What is the band gap of La2Sn2O7? It is 4.5 eV. La2NiO4 is a wide-gap material. Its band gap is 4.0 eV.